Experiments find that NiFeAlO4 (spinel, quenched from 1350 C, fields up to 9 kOe, temperatures down to 77 K) has a saturation moment per atom of 0.06 μB.

Experiment gives Ni0.961W0.039 (extrapolated to 0 K) a saturation moment per atom of 0.34 μB.